By experiment, one obtains for Cu5Se4 (athabascaite, calculated from cell) a density of 6.59 g/cm³. By experiment, one obtains for Cs2Fe(SO4)2(H2O)6 (monoclinic, 293 K) a density of 2.79 g/cm³. By experiment, one obtains for CaAl2Si2O8 (anorthite, printed as specific gravity) a density of 2.76 g/cm³. Measurements on NdGaO3 (perovskite, from unit-cell volume) yield a density of 7.561 g/cm³. By experiment, one obtains for NbO a density of 7.3 g/cm³. By experiment, one obtains for Ca2FeAl2Si3O12(OH) (P21/m, epidote, natural, about 0.93 Fe3+ per formula) a density of 3.43 g/cm³. By experiment, one obtains for Hg (R-3m, A10, solid) a density of 14.24 g/cm³. By experiment, one obtains for Ag1.55Cu0.45S (I, cubic, X-ray density, 573 K) a density of 6.635 g/cm³. Measurements on NiSO4(H2O)6 (retgersite (α)) yield a density of 2.076 g/cm³. Measurements on BaB6 (Pm-3m, D2_1) yield a density of 4.25 g/cm³. By experiment, one obtains for SiC a density of 3.19 g/cm³. By experiment, one obtains for SiO2 (amorphous, fused quartz, 296 K) a density of 2.2 g/cm³. By experiment, one obtains for HBr (cubic, 100 K) a density of 2.78 g/cm³. Measurements on (NH4)2SO4 (orthorhombic, 298 K) yield a density of 1.77 g/cm³. Measurements on Ca19Al(Al10Mg2)Si18O69(OH)9 (P4/n, alumovesuvianite) yield a density of 3.31 g/cm³. By experiment, one obtains for C (P63/mmc, graphite, from unit cell) a density of 2.281 g/cm³. Measurements on BN (P63mc, wurtzite, theoretical (X-ray) density) yield a density of 3.49 g/cm³. By experiment, one obtains for Cu9S5 (Fm-3m, digenite) a density of 5.6 g/cm³. Measurements on MgSiO3 (enstatite (pyroxene)) yield a density of 3.21 g/cm³. By experiment, one obtains for WOF4 (C2/m, monoclinic) a density of 5.07 g/cm³. Measurements on KMgCl3(H2O)6 (Pnna, carnallite) yield a density of 1.59 g/cm³. Measurements on YBe13 yield a density of 2.56 g/cm³. Measurements on S (given as specific gravity) yield a density of 2.07 g/cm³. By experiment, one obtains for Ca2.79Fe1.54Mg0.09Al0.59Si3O12 (garnet, 298 K) a density of 3.775 g/cm³. By experiment, one obtains for Ce3Br(SiS4)2 (monoclinic) a density of 4.087 g/cm³. Measurements on P (red-V, triclinic) yield a density of 2.31 g/cm³. Measurements on LiMnCrF6 (trigonal) yield a density of 3.698 g/cm³. By experiment, one obtains for BAs (F-43m, zincblende, 300 K) a density of 5.22 g/cm³. Measurements on OsAs2 (omeiite, calculated from cell of natural mineral, about 14% Ru on Os site, 298 K) yield a density of 11.2 g/cm³. Measurements on NiO (Fm-3m, bunsenite) yield a density of 6.808 g/cm³. Measurements on CeB6 (X-ray density, nominal MB6) yield a density of 4.798 g/cm³. By experiment, one obtains for CuCl (F-43m, nantokite, synthetic) a density of 4.136 g/cm³.